Reported measurements

formula	elastic constant C12 (experimental) [GPa]
GaAs (F-43m, zincblende, adiabatic, 298 K)	53.72
NaBr (cubic, 300 K)	10.01
Hg3In2Te6 (77 K)	26.4
Y (75 K)	29.3
Dy (P63/mmc, hcp)	25.5
CuGe2P3 (F-43m, E1, F-43m, 291 K)	61.7
FeCr2O4 (chromite, spinel, 298 K)	144
FeS2 (Pa-3, pyrite)	32
Cu0.518Zn0.482 (β, adiabatic, 298 K)	109.1
InAs (293 K)	45.26
Fe (cubic)	135
H2O (P63/mmc, ice Ih, isothermal, corrected from adiabatic data, 257 K)	6.83
Th (Fm-3m, α, fcc, 240 K)	50.69
(NH4)2SO4 (293 K)	16.51
CaCO3 (R-3c, calcite, 298 K)	57.1
Y3Al5O12 (Ia-3d, garnet, 300 K)	111.2
Zr0.92Y0.16O2.08 (Fm-3m, cubic, ZrO2 with 8 mol% Y2O3)	96
KBr (1003 K)	5.3
Fe (Im-3m, bcc, 600 K)	128.3
Cu0.72Zn0.28 (α)	111
V (adiabatic, 298 K)	118.7
LiNbO3 (constant electric field)	54
PbS (cubic)	29.8
CeB6 (Pm-3m, CsCl-type)	19